compound & method & elastic constant C12 [GPa] \\
\hline
KF (Fm-3m, rock salt) & experiment & 14.9 \\
SrF2 (Fm-3m, fluorite, 300 K) & experiment & 43.05 \\
CuZn (β-brass) & experiment & 109.7 \\
Nb (Im-3m, bcc) & experiment & 134 \\
CsI (Pm-3m, CsCl structure, adiabatic, 298 K) & experiment & 7.1 \\
Mg1.84Fe0.16SiO4 (olivine, olivine, 92% forsterite, 298 K) & experiment & 66.4 \\
(ZrO2)0.8448(Y2O3)0.1552 (cubic, 293 K) & experiment & 108.6 \\
KF (Fm-3m, NaCl type, 298 K) & experiment & 14.6 \\
CsI (Pm-3m, CsCl type, adiabatic, 298 K) & experiment & 6.61 \\
TlBr (700 K) & experiment & 9.58 \\
MgO (293 K) & experiment & 95.1 \\
Si (diamond structure, 298 K) & experiment & 63.93 \\
KH2PO4 & experiment & -6.3 \\
MgF2 (tetragonal, 298 K) & experiment & 87 \\
NaBrO3 (298 K) & experiment & 19.1 \\
TlBr (cubic, 298 K) & experiment & 14.8 \\